Values from experiment

- SrRuO3 (perovskite): work function (experimental) 5.2 eV